Laboratory data

composition	elastic constant C13 (lab-measured) [GPa]
LiNbO3 (R3c, congruent composition)	75
KAl3Si3O10(OH)2 (muscovite, 298 K)	24
CaCO3 (R-3c, calcite, 298 K)	53
TiO2 (P42/mnm, rutile, 293 K)	149